Cr3Os is a metal (Eg = 0 eV).

Take the band gap of osmium monosilicide (OsSi) to be approximately 0.34 eV.

The band gap of osmium tetraphosphide is 0.4 eV.

The band gap of KOs2O6 is 0 eV, as it is metallic.